Some typical values of the forbidden gap are 3.8 eV for BaS and 0 eV for Au5Ba.